Values from experiment

When OsO4 (white form, 298 K) is measured, the formation enthalpy is -91.7 kcal/mol.
Researchers measured K2S4O6 (monoclinic) and found that its formation enthalpy is -422 kcal/mol.
Researchers measured Cu2S (II, 298 K) and found that its formation enthalpy is -19 kcal/mol.
Researchers measured Tl2S (298 K) and found that its formation enthalpy is -22 kcal/mol.
When Fe3C (298 K) is measured, the formation enthalpy is 5.69 kcal/mol.
Researchers measured NiBr2 (CdCl2 type, 298 K) and found that its formation enthalpy is -54.2 kcal/mol.
Researchers measured KSH and found that its formation enthalpy is -64.5 kcal/mol.
When UO2(OH)2(H2O) (schoepite) is measured, the formation enthalpy is -436.7 kcal/mol.